Reported measurements

formula, source, refractive index
"H2O (at 589 nm, ice, mean of principal indices)", measured, 1.31
"KNa2Al4B6O15Cl3(H2O)13 (at 589 nm, satimolite, middle principal value)", measured, 1.552
"LiInS2 (at 1600 nm, as-grown, least principal value)", measured, 2.1115
"Fe0.333Zn0.667SO4(H2O)7 (Fe:Zn = 1:2, middle principal value)", measured, 1.4785
"KNd(SO4)2(H2O) (P21/c, at 488 nm, greatest principal value, 298 K)", measured, 1.606
"Al(OH)3 (gibbsite, average index)", measured, 1.57
KCl (extrapolated to infinite wavelength), measured, 1.475
"NaAl(CO3)(OH)2 (at 589 nm, dawsonite, least principal value)", measured, 1.466
"Na3AlF6 (film, cryolite, visible region, evaporated film, approximate)", measured, 1.35
"CaPd(CN)4(H2O)5 (at 591 nm, orthorhombic, greatest principal value)", measured, 1.639
"Ca5(PO4)3F (at 588 nm, fluorapatite, natural crystal, along c)", measured, 1.6357
"Na2Mg(SO4)2(H2O)4 (at 589 nm, bloedite, greatest principal value)", measured, 1.487
"K2Ca(CO3)2 (P63/mmc, at 589 nm, fairchildite, in the basal plane)", measured, 1.533
SiO, measured, 1.96
"Mn7Si3O12(OH)2 (P21/c, at 589 nm, leucophoenicite, greatest principal value)", measured, 1.782
"CuGaSe2 (film, at 810 nm)", measured, 2.73
"AlSb (at wavelength near the band-gap wavelength, 298 K)", measured, 3.8
BAsO4 (at 589 nm), measured, 1.68
"CaF2 (Fm-3m, at 768.45 nm, fluorite, relative to vacuum, 291 K)", measured, 1.4313
"NaAl(SO4)2(H2O)11 (at 589 nm, mendozite, synthetic, greatest principal value)", measured, 1.463
"Mg2B2O5 (at 589 nm, least principal value)", measured, 1.589
"SnO2 (P42/mnm, at 589 nm, cassiterite, yellow light, along c)", measured, 2.0911
"TiO2 (Pbca, at 589 nm, brookite, greatest principal value, 873 K)", measured, 2.661
NaCl (at 300 nm), measured, 1.6066
"AgBr (at 589 nm, bromyrite)", measured, 2.253
"GaN (P63mc, wurtzite, visible range)", measured, 2.33
"SrTiO3 (at 656.3 nm, cubic)", measured, 2.38
Ti (at 600 nm), measured, 2.67
"Be2BO3(OH) (at 589 nm, hambergite, middle principal value)", measured, 1.586
"NiSi2 (film, at 400 nm, polycrystalline film)", measured, 2.153
"CdGa2S4 (at 500 nm, in the basal plane)", measured, 2.3
"Pt(NH3)2ClNO2 (at 589 nm, greatest principal value)", measured, 1.79